Measured properties

Task: give the experimental result for BiOBr (powder, Kubelka-Munk Tauc plot, undoped, coprecipitated photocatalyst, UV-vis diffuse reflectance).
Answer: optical gap 2.4 eV

Task: give the experimental result for Cu3BiS3 (film, orthorhombic, p-type, approximate value, spectral transmittance).
Answer: optical gap 1.4 eV

Q: What optical gap has been measured for NiO (film, NiOx film, r.f. sputtered at 50 °C, as-deposited, Tauc plot)?
A: 3.8 eV.

Q: What optical gap has been measured for Y3Al5O12 (Ia-3d, garnet, approximate, ultraviolet absorption)?
A: 6.2 eV.

Task: give the experimental result for LiTaO3 (powder, sol-gel, heat treated at 800 °C, UV-Vis absorption edge extrapolation).
Answer: optical gap 4.8 eV

Q: What optical gap has been measured for Cu3N (film, indirect Tauc gap, N-rich film sputtered in pure N2 at 3.5 Pa, surface oxidised, transmission)?
A: 1.6 eV.

Q: What optical gap has been measured for CuInSe2 (film, two-stage selenization, Cu:In:Se = 24.8:24.9:50.3, approximate, 78 K)?
A: 1.0 eV.

Task: give the experimental result for C0.4H0.6 (amorphous, film, a-C:H, rf-PECVD).
Answer: optical gap 2.0 eV

Q: What optical gap has been measured for CdS (film, cubic (zincblende), chemical bath deposited on ITO, annealed in N2 at 400 C, optical transmission and reflection, 298 K)?
A: 2.4 eV.

Q: What optical gap has been measured for CaTiO3 (amorphous, film, Tauc-Lorentz model fit, sputtered low-density film, spectroscopic ellipsometry)?
A: 4.0 eV.

Task: give the experimental result for Sn0.9Mg0.1O2 (film, direct-gap plot, spin-coated on quartz, nominal Mg content, transmission Tauc plot).
Answer: optical gap 3.9 eV

Task: give the experimental result for SnS (film, orthorhombic, direct, approximate, Tauc plot).
Answer: optical gap 1.3 eV

Q: What optical gap has been measured for SnO2 (bulk, absorption edge plot)?
A: 3.5 eV.

Q: What optical gap has been measured for Cu2ZnSiS4 (powder, α, approximate, absorption edge of α/β mixture, diffuse reflectance)?
A: 3.0 eV.

Task: give the experimental result for ZnO (film, Al-doped, degenerate n-type, co-sputtered, Tauc plot, 298 K).
Answer: optical gap 3.5 eV

Task: give the experimental result for Sn2S3 (film, orthorhombic, direct, chemical bath deposited).
Answer: optical gap 1.2 eV

Task: give the experimental result for BaIrO3 (C2/m, 9R, approximate, gap opening below the 180 K magnetic transition).
Answer: optical gap 0.1 eV

Q: What optical gap has been measured for BiOBr (powder, tetragonal, indirect, nanosheets about 15 nm thick, UV-Vis diffuse reflectance, 298 K)?
A: 2.9 eV.

Q: What optical gap has been measured for SnO2 (film, optical absorption)?
A: 3.9 eV.

Q: What optical gap has been measured for C (amorphous, film, 2000 eV C+ implanted, fluence 1e19, 0.02 H per C, from eps_i^0.5 plot, lower than usual Tauc gap, ellipsometry)?
A: 0.5 eV.

Task: give the experimental result for NiO (onset of absorption).
Answer: optical gap 3.1 eV

Q: What optical gap has been measured for Ga2O3 (β)?
A: 4.8 eV.

Task: give the experimental result for LaAlO3 (film, 10 A film deposited by molecular beam).
Answer: optical gap 5.6 eV

Q: What optical gap has been measured for Fe2O3 (α, indirect absorption threshold)?
A: 1.9 eV.